{"formula": "BeCl2 (298 K)", "source": "experimental", "formation enthalpy [kcal/mol]": -112.6}
{"formula": "Fe(OH)2 (precipitated, 298 K)", "source": "experimental", "formation enthalpy [kcal/mol]": -135.8}
{"formula": "SrI2 (298 K)", "source": "experimental", "formation enthalpy [kcal/mol]": -136}
{"formula": "V2O5 (298 K)", "source": "experimental", "formation enthalpy [kcal/mol]": -380}
{"formula": "ZnI2 (298 K)", "source": "experimental", "formation enthalpy [kcal/mol]": -49.98}
{"formula": "UOF2 (298 K)", "source": "experimental", "formation enthalpy [kcal/mol]": -352}
{"formula": "Ho(IO3)3 (298 K)", "source": "experimental", "formation enthalpy [kcal/mol]": -330}
{"formula": "(NH4)2SO4", "source": "experimental", "formation enthalpy [kcal/mol]": -283.5}
{"formula": "MgF2 (298 K)", "source": "experimental", "formation enthalpy [kcal/mol]": -263.5}
{"formula": "Na4SiO4 (298 K)", "source": "experimental", "formation enthalpy [kcal/mol]": -507.25}
{"formula": "La2O3 (hexagonal, 298.15 K)", "source": "experimental", "formation enthalpy [kcal/mol]": -428.7}
{"formula": "As2O3 (octahedral, 291 K)", "source": "experimental", "formation enthalpy [kcal/mol]": -154}
{"formula": "AgNO2 (rhombic)", "source": "experimental", "formation enthalpy [kcal/mol]": -10}
{"formula": "Na2Se(H2O)16 (298 K)", "source": "experimental", "formation enthalpy [kcal/mol]": -1199.4}
{"formula": "ThBr4(H2O)7 (298 K)", "source": "experimental", "formation enthalpy [kcal/mol]": -757.2}
{"formula": "Ho(BrO3)3(H2O)9 (298 K)", "source": "experimental", "formation enthalpy [kcal/mol]": -857.5}